- SiC (R3m, 51R): unit cell (experimental) a = 3.079 Å, c = 128.43 Å
- ZnP4O11 (P21/c setting): unit cell (experimental) a = 5.302 Å, b = 22.242 Å, c = 7.412 Å
- Ca2B6O11(H2O)7 (meyerhofferite): unit cell (experimental) a = 6.61 Å, b = 8.35 Å, c = 6.49 Å
- CaC2 (cubic, high-temperature phase above 447 C): unit cell (experimental) a = 5.92 Å
- CdTe (F-43m, zincblende, 300 K): unit cell (experimental) a = 6.48 Å
- HgBa2CuO4.0825 (Hg-1201, tetragonal, optimum oxygen doping): unit cell (experimental) a = 3.88 Å, c = 9.5 Å
- MoO2 (monoclinic distorted rutile, 298 K): unit cell (experimental) a = 5.611 Å, b = 4.856 Å, c = 5.628 Å
- Co(NH3)6(BF4)2 (J1_1 type): unit cell (experimental) a = 11.3 Å
- (NH4)3AlF6: unit cell (experimental) a = 8.9 Å
- (NH4)2PtBr6 (Fm-3m, powder, K2PtCl6 type, cubic): unit cell (experimental) a = 10.37 Å
- SrNaP3O9(H2O)3: unit cell (experimental) a = 16.167 Å, b = 12.013 Å, c = 10.645 Å
- Y2WO3.31N1.78 (Fm-3m, powder, defect fluorite): unit cell (experimental) a = 5.215 Å